Measured properties

composition & method & unit cell \\
\hline
Bi2Mo3O12 (α, monoclinic) & experiment & a = 7.719 Å, b = 11.516 Å, c = 11.985 Å \\
MgNiZn (Fd-3m, Cu2Mg type (C15)) & experiment & a = 6.97 Å \\
VSe2 (P-3m1, CdI2 type) & experiment & a = 3.348 Å, c = 6.122 Å \\
TlGaS2 (monoclinic) & experiment & a = 10.4 Å, b = 10.4 Å, c = 15.2 Å \\
KPu2(PO4)3 (R-3c, powder, NZP type (β), rhombohedral) & experiment & a = 9.05 Å, c = 24.81 Å \\
Mg0.8Cd0.2Fe1.92Sm0.08O4 (Fd-3m, ceramic, spinel, sintered with 2.5 wt% Bi2O3 aid) & experiment & a = 8.49 Å \\
W (Im-3m, bcc, 298 K) & experiment & a = 3.2 Å \\
Pb2Nb2Se4O15 (monoclinic) & experiment & a = 26.49 Å, b = 7.001 Å, c = 7.686 Å \\
Sn (Fd-3m, α (diamond), low-temperature phase, below 13 C) & experiment & a = 6.489 Å \\
ErNiAl2 (MgCuAl2 type) & experiment & a = 4.064 Å, b = 10.06 Å, c = 6.898 Å \\
TiC (polycrystal, neutron irradiated, 10^20 n/cm2) & experiment & a = 4.326 Å \\
LaF3 (P-3c1, tysonite type) & experiment & c = 7.367 Å \\